Values from experiment

By experiment, one obtains for Na2TiF6 (P-3m1, hexagonal) a density of 2.8 g/cm³.
Measurements on Al6Si2O13 (orthorhombic) yield a density of 3.2 g/cm³.
Measurements on XeSb2F14 (298 K) yield a density of 4 g/cm³.
By experiment, one obtains for CaF2 (Fm-3m, fluorite) a density of 3.1 g/cm³.
By experiment, one obtains for Bi12TiO20 a density of 9.1 g/cm³.
Measurements on K3Ga3Ge7S20 (monoclinic, calculated from X-ray cell, 153 K) yield a density of 2.9 g/cm³.
Measurements on CaAl2SiO6 (C2/c, diopside type, 298 K) yield a density of 3.4 g/cm³.
By experiment, one obtains for NaBePO4 (P21/c, beryllonite) a density of 2.8 g/cm³.
By experiment, one obtains for K2GeO3 (294.65 K) a density of 3.4 g/cm³.
Measurements on Fe (approximate, rounded value) yield a density of 7.9 g/cm³.
By experiment, one obtains for BaAl2Si2O8 (celsian, monoclinic) a density of 3.5 g/cm³.
Measurements on BeAl2O4 (chrysoberyl, colourless natural gem) yield a density of 3.7 g/cm³.
By experiment, one obtains for Cu4Fe5S8 (haycockite, calculated from cell) a density of 4.3 g/cm³.
Measurements on ThSe3 (P21/m, ZrSe3 type, X-ray density from lattice parameters) yield a density of 6.8 g/cm³.
By experiment, one obtains for RbB2P2O8(OH) (monoclinic, calculated from X-ray cell) a density of 2.9 g/cm³.
Measurements on Nb5Si3 (P63/mcm, hexagonal, stabilized by carbon, nitrogen and boron) yield a density of 7 g/cm³.
By experiment, one obtains for NaNO3 a density of 2.3 g/cm³.
By experiment, one obtains for Ca(IO3)2 (P21/c, lautarite, measured specific gravity) a density of 4.5 g/cm³.
By experiment, one obtains for K2CdSnS4 (monoclinic) a density of 3.2 g/cm³.
By experiment, one obtains for Mo3Os (approximate) a density of 13 g/cm³.
Measurements on CaAl4Si2O10(OH)2 (margarite) yield a density of 3 g/cm³.
Measurements on Fe2O3 (listed as specific gravity) yield a density of 5.2 g/cm³.
By experiment, one obtains for YB6 (nominal MB6, borothermal reduction) a density of 3.7 g/cm³.
By experiment, one obtains for CaAlSiN3 (Cmc21, Eu2+-activated phosphor) a density of 3.3 g/cm³.